Values from experiment

## Na (at 665 nm)
Measured results
refractive index: 0.051

## PbFCl (P4/nmm, at 656.3 nm, matlockite, along c)
Measured results
refractive index: 1.994